Experiments find that V (for D) has an activation energy of diffusion of 0.073 eV. Experiment gives InSb (for Li) an activation energy of diffusion of 0.28 eV. Experiments find that Ti (diffusion of Si into the metal; T is the average temperature, for Si, 1323 K) has an activation energy of diffusion of 1.7216 eV. Experiments find that As2Se3 (amorphous, for Cu, 373 to 473 K) has an activation energy of diffusion of 0.79 eV. Experiments find that Si (self-diffusion, for Si) has an activation energy of diffusion of 5.1 eV. Experiments find that Zr (β, for H, 1073 to 1373 K) has an activation energy of diffusion of 0.37033 eV. Experiments find that Ni (for Ni) has an activation energy of diffusion of 3 eV. Experiment gives (ZrO2)0.89(Y2O3)0.11 (cubic fluorite, activation enthalpy, yttria-stabilized zirconia, for Y) an activation energy of diffusion of 4.6 eV. Experiments find that Cu2O (volume self-diffusion, neutral oxygen interstitials dominant, for O) has an activation energy of diffusion of 1.5 eV. Experiment gives ZrO2 (film, oxide layer on Zr, for O, 573 to 659 K) an activation energy of diffusion of 1.25 eV. Experiment gives Mg2SiO4 (olivine, M1 site, intrinsic region, for Fe, along c, 1398 to 1473 K) an activation energy of diffusion of 2.73 eV. Experiments find that Si (doubly negative defect contribution to intrinsic diffusivity, for P) has an activation energy of diffusion of 4.37 eV. Experiment gives Bi2O3 (powder, pressed powder, in air, for Bi, 993 to 1053 K) an activation energy of diffusion of 2 eV. Experiment gives GaAs (apparent activation energy, for Cr) an activation energy of diffusion of 3.4 eV. Experiments find that CoO (self-diffusion in Co-deficient oxide scale at 0.2 atm O2, for Co, 1223 to 1573 K) has an activation energy of diffusion of 1.6392 eV. Experiments find that SiO2 (amorphous, film, from ion drift mobility, for K) has an activation energy of diffusion of 1.04 eV. Experiment gives Cd (for Cd, along c, 403 to 583 K) an activation energy of diffusion of 0.78923 eV. Experiment gives PbSe (undoped, congruently subliming composition, for Pb, 673 to 1073 K) an activation energy of diffusion of 0.83 eV. Experiment gives LiTaO3 (effective, proton exchange in pyrophosphoric acid, for H, along c) an activation energy of diffusion of 0.82 eV. Experiments find that Si (for C) has an activation energy of diffusion of 3.04 eV. Experiment gives SiO2 (amorphous, vitreous, type I vitreous silica, for Na, 523 to 873 K) an activation energy of diffusion of 1.119 eV. Experiment gives Si (for B, 1113 to 1523 K) an activation energy of diffusion of 3.87 eV. Experiment gives GaSb (self-diffusion, single crystal or slightly polycrystalline, for Sb) an activation energy of diffusion of 3.45 eV. Experiment gives GaSb (paired with D0 3.4 m2/s, for Sb) an activation energy of diffusion of 3.45 eV.